Measured properties

## Nb2O5 (ceramic, hot pressed, approximate value, 293 K)
Experimental results
Young's modulus: 150 GPa

## BaTiO3 (ceramic, 1/s33 at constant field, poled, 5.55 g/cm3, along poling axis)
Experimental results
Young's modulus: 119 GPa

## B4C (particles or whiskers)
Experimental results
Young's modulus: 480 GPa

## CsCl (polycrystal, cubic, polycrystal average from single-crystal data, 293 K)
Experimental results
Young's modulus: 25 GPa

## Si3N4 (ceramic, hot-pressed, > 95% Si3N4)
Experimental results
Young's modulus: 310 GPa

## B4C (rhombohedral)
Experimental results
Young's modulus: 440 GPa

## Cu (Fm-3m, fcc, tension, annealed)
Experimental results
Young's modulus: 125 GPa

## Al (EC (electrical conductor) grade)
Experimental results
Young's modulus: 68.9 GPa